Measured properties

Researchers measured CdS (P63mc, wurtzite, A1, 25 K) and found that its zone-centre LO phonon is 305 cm⁻¹.
Researchers measured KBr (Fm-3m, NaCl structure) and found that its zone-centre LO phonon is 166 cm⁻¹.
Researchers measured CdS (polycrystal) and found that its zone-centre LO phonon is 306 cm⁻¹.
Researchers measured MgO (from zero of dielectric function, 1950 K) and found that its zone-centre LO phonon is 703 cm⁻¹.